Reported measurements

Task: give the experimental result for Cr7Ni3 (P42/mnm, tetragonal).
Answer: unit cell a = 8.71 Å, c = 4.49 Å

Task: give the experimental result for Ni50Mn40In10 (14M martensite).
Answer: unit cell a = 4.28 Å, b = 5.81 Å, c = 30.11 Å